Laboratory data

CaTiSiO5 (titanite, natural mineral, typical average) was studied experimentally, and its density equals 3.5 g/cm³.
As measured, K2.5Mg2.1Ca1.4Na0.3Al9.9Si26.5O72(H2O)28.03 (mazzite) is found to have a density of 2.1 g/cm³.
As measured, Ba2ScSbO6 (tetragonal) is found to have a density of 6.5 g/cm³.
As measured, Mg5(CO3)4(OH)2(H2O)4 (P21/c, hydromagnesite, X-ray density) is found to have a density of 2.2 g/cm³.
Po (Pm-3m, α (simple cubic), 298 K) was studied experimentally, and its density equals 9.1 g/cm³.
FeSO4 was studied experimentally, and its density equals 3.7 g/cm³.
As measured, Er2O2S is found to have a density of 8.2 g/cm³.
As measured, Bi (293 K) is found to have a density of 9.7 g/cm³.
As measured, CdS (P63mc, greenockite, approximate, natural mineral) is found to have a density of 4.9 g/cm³.
PbSO4 (anglesite, printed as specific gravity) was studied experimentally, and its density equals 6.3 g/cm³.
As measured, FeAl2O4 (Fd-3m, spinel (hercynite)) is found to have a density of 4.2 g/cm³.
NaClO3 (293 K) was studied experimentally, and its density equals 2.5 g/cm³.
Pt (approximate mean of several sources) was studied experimentally, and its density equals 22 g/cm³.
WO3 (triclinic) was studied experimentally, and its density equals 7.2 g/cm³.
Hf2InC (211 MAX phase, theoretical density from lattice parameters) was studied experimentally, and its density equals 12 g/cm³.
Cu4SnS4 (β, orthorhombic) was studied experimentally, and its density equals 5 g/cm³.
BaSi2O4(OH)2(H2O)2 (P21/c, krauskopfite, calculated from X-ray cell) was studied experimentally, and its density equals 3.1 g/cm³.
Mg6Cr2(CO3)(OH)16(H2O)4 (stichtite, natural sample, Quebec) was studied experimentally, and its density equals 2.2 g/cm³.
As measured, Na2Ca(SO4)2 (C2/c, glauberite, calculated from unit cell) is found to have a density of 2.8 g/cm³.
Sr(NO2)2 was studied experimentally, and its density equals 2.9 g/cm³.
As measured, MgSO4(H2O) (kieserite, printed as specific gravity) is found to have a density of 2.6 g/cm³.
Ba3Ga4Sb5 (orthorhombic, calculated from X-ray cell) was studied experimentally, and its density equals 5.9 g/cm³.
Cu (wrought, 298 K) was studied experimentally, and its density equals 8.9 g/cm³.
As measured, Mn9Al2Si8O24(OH)8 (P-1, akatoreite, measured specific gravity) is found to have a density of 3.5 g/cm³.